According to lab measurements, Ag2.58Al21.81O34 (β-Al2O3) has a unit cell of a = 5.594 Å, c = 22.498 Å.
According to lab measurements, Cu2FeSiS4 (orthorhombic) has a unit cell of a = 7.43 Å.
According to lab measurements, PuFe2 (Fd-3m, powder, C15, Pu-rich phase limit) has a unit cell of a = 7.189 Å.
According to lab measurements, MgB2 (polycrystal, from 99.99% amorphous boron) has a unit cell of a = 3.082 Å, c = 3.525 Å.
In the laboratory, Ca11InSb9 (orthorhombic) shows a unit cell of b = 12.596 Å.
In the laboratory, Li2NH (cubic) shows a unit cell of a = 5.077 Å.
According to lab measurements, LiDyS2 (Fm-3m, NaCl type, cations statistically distributed) has a unit cell of a = 5.474 Å.
According to lab measurements, KNbO3 (cubic) has a unit cell of a = 4.018 Å.
In the laboratory, LaBaCaCu3O7 (powder, La-123, perovskite-related, oxygen content 7+delta) shows a unit cell of a = 3.868 Å, c = 11.62 Å.
According to lab measurements, LiBH4 (225 K) has a unit cell of a = 7.141 Å, b = 4.431 Å, c = 6.748 Å.
According to lab measurements, Li2CdSnS4 (orthorhombic, setting with b and c interchanged) has a unit cell of a = 7.965 Å, b = 6.492 Å, c = 6.968 Å.
According to lab measurements, FeSe0.9 (P4/nmm, tetragonal, weak hexagonal impurity phase present) has a unit cell of a = 3.771 Å, c = 5.528 Å.